composition	density (measured) [g/cm³]
Pr (α, hcp, 293 K)	6.77
CuF2(H2O)2 (monoclinic)	2.934
U (unalloyed, approximate)	19.1
Au (native gold)	19
PbO (litharge)	9.35
Na3Al16(SO4)2(PO4)10(OH)17(H2O)20 (peisleyite, measured specific gravity)	2.12
TiO2 (P42/mnm, rutile, specific gravity, natural mineral)	4.2
Ca3Mg3(UO2)2(CO3)6(OH)4(H2O)18 (rabbittite)	2.6
MgCO3(H2O)3 (nesquehonite, calculated from X-ray cell)	1.837
Yb2(SeO4)3(H2O)8 (hexagonal)	3.3
ZnGeP2 (chalcopyrite)	4.152
Cu (298 K)	8.932
LiGaO2 (orthorhombic)	4.187
H2O (ice, 273 K)	0.91
Co2TiO4	5.1
Y3Al5O12 (Ce-doped scintillator)	4.55
LiAlO2 (γ, theoretical density)	2.56
Lu3Al5O12 (Ia-3d, garnet, Ce-doped, 1-3 at%)	6.73
Al2O3 (R-3c, ceramic, corundum, 99.9% purity)	3.98
UO3 (η)	8.85
Al7N5O3 (21R, calculated from lattice parameters)	3.31
Na2B5O8(OH)(H2O)2 (Pna21, calculated from X-ray cell)	2.146
Tb (hcp)	8.2294
ThSiO4 (I41/amd, thorite, zircon type, from X-ray cell)	6.696
Mn3AsO4(OH)4 (Pnma, flinkite)	3.78
Cu6GeWS8 (catamarcaite, hexagonal, calculated from X-ray cell)	4.892
Co (α, hexagonal, 293 K)	8.85
Na7.23Ag0.77Ge4Se10 (monoclinic, X-ray density)	4.016
NiAs (P63/mmc, nickeline, specific gravity of mineral)	7.8
UMn2 (Fd-3m, C15)	12.57
Pu (β, 423 K)	17.65
In4(P2S6)3 (low-temperature monoclinic, calculated from X-ray cell)	3.237